MoAs2 is metallic, so its band gap is 0 eV. The band gap in Mo6S3Br6 amounts to 1.64 eV.